Values from experiment

formula, source, transition pressure [kbar]
"Sr (ccp, to bcc, 298 K)", measured, 35
"Ni2SiO4 (spinel, decomposes to NiO + stishovite)", measured, 190
"NiSO4 (II, to NiSO4 III, read from phase diagram, 1023 K)", measured, 34
"PbS (first transition, to intermediate high-pressure phase)", measured, 25